Reported measurements

- OsO4 (white): melting point (lab-measured) 40.6 °C
- Ga2S3 (approximate): melting point (lab-measured) 1110 °C
- BaMnO3 (P63/mmc, β, hexagonal, approximate): melting point (lab-measured) 1450 °C
- HfC (face-centred cubic): melting point (lab-measured) 3890 °C
- SiS2 (orthorhombic): melting point (lab-measured) 1092 °C
- Tm2O3: melting point (lab-measured) 2411 °C
- PrAl11O18 (β, approximate value): melting point (lab-measured) 1850 °C
- ZnSc2S4 (Fd-3m, spinel): melting point (lab-measured) 1750 °C
- MoO3 (rhombic): melting point (lab-measured) 802 °C
- Ti3(AsO4)4: melting point (lab-measured) 900 °C
- SrAl4O7: melting point (lab-measured) 1770 °C
- LiCl: melting point (lab-measured) 596 °C
- SiI4: melting point (lab-measured) 124 °C
- LiH: melting point (lab-measured) 699 °C
- UN (Fm-3m, NaCl type): melting point (lab-measured) 2800 °C
- FeSi: melting point (lab-measured) 1405 °C
- KCl: melting point (lab-measured) 775 °C
- Cr3Si (cubic, congruent): melting point (lab-measured) 1770 °C
- CsTeCl3 (congruent): melting point (lab-measured) 594 °C
- NaBr: melting point (lab-measured) 742 °C
- Be4B: melting point (lab-measured) 1160 °C
- TaN: melting point (lab-measured) 3075 °C
- Co(ClO3)2(H2O)6 (cubic): melting point (lab-measured) 50 °C
- S (β (monoclinic)): melting point (lab-measured) 119 °C